Cs₂SnCl₆ has a bandgap of approximately 3.9 eV.

Take the bandgap of Cs₃Sb₂Cl₉ to be 3.0 eV.